## CsCl (300 K)
Measured results
zone-centre TO phonon: 98.8 cm⁻¹

## AlN (wurtzite, E1, 325 nm excitation, 298 K)
Measured results
zone-centre TO phonon: 668.9 cm⁻¹

## Al0.15Ga0.85N (film, E1, GaN-like, in the basal plane)
Measured results
zone-centre TO phonon: 565.2 cm⁻¹

## GaSb
Measured results
zone-centre TO phonon: 230.5 cm⁻¹

## AlAs (F-43m, zincblende)
Measured results
zone-centre TO phonon: 360 cm⁻¹

## ZnS0.33Se0.67 (Se-like (ZnSe-like) mode of two-mode mixed crystal)
Measured results
zone-centre TO phonon: 211 cm⁻¹

## ZnO (P63mc, wurtzite, A1 (E parallel to c))
Measured results
zone-centre TO phonon: 380 cm⁻¹

## CsBr (Pm-3m, CsCl structure, 300 K)
Measured results
zone-centre TO phonon: 74 cm⁻¹